When Cu (annealed) is measured, the density is 8.93 g/cm³. When Mg2B8O14(H2O)5 (halurgite, monoclinic) is measured, the density is 2.19 g/cm³. When FeSiO3 (ferrosilite, at STP) is measured, the density is 3.998 g/cm³. When Na2V6O16(H2O)3 (P2/m, barnesite, calculated from X-ray cell) is measured, the density is 3.21 g/cm³.